La2Mg3(NO3)12(H2O)24 (trigonal, in the basal plane, 120 K) by measurement -> linear thermal expansion coefficient 13.6 10⁻⁶/K
Ni (99.87% pure, 273 to 373 K) by measurement -> linear thermal expansion coefficient 13 10⁻⁶/K
CaF2 by measurement -> linear thermal expansion coefficient 19.7 10⁻⁶/K
CsF (Fm-3m, rock-salt, 3 K) by measurement -> linear thermal expansion coefficient 0.0018 10⁻⁶/K
UO2 (293 to 1273 K) by measurement -> linear thermal expansion coefficient 12.4 10⁻⁶/K
LiI (273 K) by measurement -> linear thermal expansion coefficient 58 10⁻⁶/K
Mg2SiO4 (ceramic, forsterite, ceramic insulator, not fully dense) by measurement -> linear thermal expansion coefficient 11 10⁻⁶/K
MoSi2 (tetragonal, 298 to 1273 K) by measurement -> linear thermal expansion coefficient 8.5 10⁻⁶/K
Al2O3 (R-3c, α, sapphire, in the basal plane, 293 to 1273 K) by measurement -> linear thermal expansion coefficient 8.31 10⁻⁶/K
Ti2S3 (300 to 1273 K) by measurement -> linear thermal expansion coefficient 17 10⁻⁶/K
Cr (approximate, 273 to 1173 K) by measurement -> linear thermal expansion coefficient 11 10⁻⁶/K
SiO2 (amorphous, typical value, 293 to 1273 K) by measurement -> linear thermal expansion coefficient 0.55 10⁻⁶/K